{"formula": "SnI4 (against BaSnO3 at room temperature, sample at liquid nitrogen temperature, for Sn)", "source": "measured", "isomer shift [mm/s]": 1.48}
{"formula": "Fe6(OH)12CO3 (green rust GR1, Fe(III) doublet D3, vs alpha-Fe at ambient, for Fe, 78 K)", "source": "measured", "isomer shift [mm/s]": 0.47}
{"formula": "EuSc2Se4 (151Eu, Eu2+, against Eu2O3, for Eu, 298 K)", "source": "measured", "isomer shift [mm/s]": -13.4}
{"formula": "KI (127I, relative to CuI, for I)", "source": "measured", "isomer shift [mm/s]": -0.13}